Values from experiment

CdCr2O4 (spinel, with cubic to tetragonal distortion) | lab-measured | Néel temperature 7.8 K
NpC (Fm-3m, NaCl type, antiferromagnetic above the ferromagnetic phase) | lab-measured | Néel temperature 310 K
Rb2MnBr4(H2O)2 (P-1) | lab-measured | Néel temperature 3.363 K
CuBrLaNb2O7 (P4/mmm) | lab-measured | Néel temperature 32 K